Laboratory data

Measurements on Na2Ca2Si3O9 (R-3m, at 589 nm, combeite, along c) yield a refractive index of 1.598.
By experiment, one obtains for MnO(OH) (at 671 nm, manganite, least principal value) a refractive index of 2.24.
By experiment, one obtains for Cs2Ce2(SO4)5(H2O)2 (P21/c, monoclinic, least principal value) a refractive index of 1.67.
By experiment, one obtains for NaCl (at 1555.2 nm, 293 K) a refractive index of 1.5281.
Measurements on SiO2 (amorphous, at 1000 nm) yield a refractive index of 1.5.
By experiment, one obtains for MnO(OH) (at 589 nm, manganite, anisotropic crystal) a refractive index of 2.24.
By experiment, one obtains for BaTiO3 (at 633 nm, ferroelectric perovskite, 4mm, in the basal plane) a refractive index of 2.39.
By experiment, one obtains for CsEu(SO4)2(H2O)4 (P21/c, at 435 nm, least principal value) a refractive index of 1.54.